formula & method & diffusion coefficient [cm²/s] \\
\hline
K (Im-3m, bcc, for K, 220.8 K) & experiment & 9.02e-11 \\
Pd0.443Au0.557 (foil prehistory unknown, for H, 310 K) & experiment & 7.4e-10 \\
LiNi0.5Co0.2Mn0.3O2 (for Li, 298 K) & experiment & 3e-11 \\
Al (interdiffusion from Cu-Al eutectic, for Cu, 713 K) & experiment & 5e-11 \\
SiC (assuming normal distribution, for Ga, 2323 K) & experiment & 2.8e-13 \\
LiAl0.125Mn1.875O4 (spinel, chemical diffusion, partly delithiated electrode at 4.05 V, for Li) & experiment & 2.6e-12 \\
CdTe (slow component of two-part profile, Hg pressure 2 atm, for Hg, 673 K) & experiment & 4.93e-15 \\
Si (extrinsic p-type, doped with 8E19 cm-3 B, for Co, 973 K) & experiment & 2.3e-06 \\
MoO3 (film, CVD at 200 C, precursor/O2 ratio 1/40, as deposited, for Li) & experiment & 4.9e-12 \\
Fe0.636Mn0.364 (γ, intrinsic diffusion coefficient in alloy, for Mn, 1283 K) & experiment & 6.22e-12 \\
InSb (self-diffusion, near the melting point, for In) & experiment & 2.3e-14 \\
V9Zr9Ti82 (ternary interdiffusion, main coefficient, Ti as solvent, solvent-fixed frame, for V, 1073 K) & experiment & 2.3e-10 \\
GaN (Mg+N implanted, 1000 C pre-anneal then gyrotron, 100 nm below Matano plane, for Mg, 1773 K) & experiment & 6.9e-13 \\
Cu2S (α, for Cu, 503 K) & experiment & 1.85e-06 \\
PbSe (for Ni, 973 K) & experiment & 1e-10 \\
La0.6Sr0.4Fe0.8Co0.2O3 (ceramic, tracer, bulk lattice component, for O, 661 K) & experiment & 7e-14 \\
Cu0.971In0.029 (intrinsic diffusion coefficient, for In, 1005 K) & experiment & 2.9e-10 \\
Si (for Hf, 1523 K) & experiment & 1e-15 \\
Fe (austenite, 2 at% C, for C, 1401 K) & experiment & 1.24e-06 \\
GaAs (at Zn concentration 8.5e19 cm-3, elemental Zn source, for Zn, 973 K) & experiment & 2e-10 \\
Cr2O3 (ceramic, average value, hot-pressed polycrystal, H2S-H2 atmosphere, for S, 1273 K) & experiment & 1.5e-10 \\
Ni0.375Fe2.625O4 (spinel, self-diffusion, in air, for Ni, 1593 K) & experiment & 1.8e-08 \\
Ag (for In, 1033 K) & experiment & 1.2e-09 \\
Fe (Fm-3m, austenite, 0.44 wt% C in austenite, for C, 1273 K) & experiment & 3.2e-07 \\
V5.0Zr77.5Ti17.5 (bcc, ternary interdiffusion, main coefficient, Ti as solvent, solvent-fixed frame, for Zr, 1073 K) & experiment & 2.8e-10 \\
Fe (Im-3m, α, partial diffusion coefficient, for Ti, 1373 K) & experiment & 1.2e-09 \\
Si (for Sb, 1573 K) & experiment & 1.5e-12 \\
Mo0.08U0.92 (γ, intrinsic (partial) coefficient, for Mo, 1273 K) & experiment & 5e-09 \\
BaWO4 (molybdate ion diffusing, for MoO4, 1223 K) & experiment & 9.6e-11 \\
LiGa (chemical diffusion coefficient (not self-diffusion), maximum within phase's composition range, for Li, 688 K) & experiment & 6.8e-05 \\
Ge (approximate value, for Cu, 1073 K) & experiment & 3e-05 \\
Cu0.747Zn0.253 (α, partial (intrinsic) coefficient from interdiffusion with markers, for Zn, 1128 K) & experiment & 1.91e-08 \\